Measured properties

As measured, K2ZrSi2O7 (at 589 nm, greatest principal value) is found to have a refractive index of 1.715.
As measured, CaAl2Si2O8 (at 589 nm, anorthite, single value given for biaxial crystal) is found to have a refractive index of 1.5832.
KCl (at 20000 nm, sylvite) was studied experimentally, and its refractive index equals 1.4.
MnSeI2 (amorphous, mean index, dark grey form) was studied experimentally, and its refractive index equals 1.78.
As measured, AsS (at 740 nm, realgar, least principal value, 298 K) is found to have a refractive index of 2.458.
As measured, Y3Al2Al3O12 (at 589 nm, yttrogarnet) is found to have a refractive index of 1.823.
As measured, BaFe3(AsO4)2(OH)5 (at 589 nm, dussertite, along c) is found to have a refractive index of 1.85.
As measured, InSb (at 500 nm) is found to have a refractive index of 3.65.
Ca1.65Na0.35Mg0.65Al0.35Si2O7 (at 589 nm, melilite, ordinary and extraordinary indices equal) was studied experimentally, and its refractive index equals 1.625.
Ca4Si2O6(OH)2(CO3) (at 589 nm, fukalite, middle principal value) was studied experimentally, and its refractive index equals 1.6.
As measured, ZnO (white pigment) is found to have a refractive index of 2.
LiI (at 475 nm, Eu-doped) was studied experimentally, and its refractive index equals 1.96.
As measured, LiF (transparent range, rounded) is found to have a refractive index of 1.4.
Si (at 633 nm) was studied experimentally, and its refractive index equals 3.87.
Li2CO3 (at 589 nm, monoclinic, least principal value) was studied experimentally, and its refractive index equals 1.43.
MgF2 (polycrystal, at 5000 nm, pressed) was studied experimentally, and its refractive index equals 1.34.